{"formula": "K2Ni(CN)4 (61Ni, relative to 15% Cr/Ni alloy, for Ni, 4.2 K)", "source": "experimental", "isomer shift [mm/s]": -0.05}
{"formula": "Pt (dilute 57Co(57Fe) impurity in the bulk lattice; shift of K4Fe(CN)6 absorber relative to this source matrix, for Fe)", "source": "experimental", "isomer shift [mm/s]": -0.39}
{"formula": "Ru(NH3)6Cl2 (centre shift relative to Ru metal, for Ru, 4.2 K)", "source": "experimental", "isomer shift [mm/s]": -0.82}
{"formula": "XeF4 (solid, relative to Xe hydroquinone clathrate, for Xe, 4.2 K)", "source": "experimental", "isomer shift [mm/s]": 0.4}
{"formula": "CoFeF5(H2O)2 (Fe3+ site, relative to metallic iron at RT, for Fe, 77 K)", "source": "experimental", "isomer shift [mm/s]": 0.58}
{"formula": "Mg0.676Fe0.521Al1.773Ti0.018O4 (Fd-3m, spinel, vs room-temperature alpha-iron; Fe3+, smaller-area doublet, for Fe, 295 K)", "source": "experimental", "isomer shift [mm/s]": 0.29}
{"formula": "FeI2 (relative to iron metal, for Fe, 4.2 K)", "source": "experimental", "isomer shift [mm/s]": 1}
{"formula": "CaZrTi1.6Nb0.2Fe0.2O7 (polycrystal, zirconolite, relative to metallic iron at 298 K, octahedral Fe site, for Fe, 298 K)", "source": "experimental", "isomer shift [mm/s]": 0.33}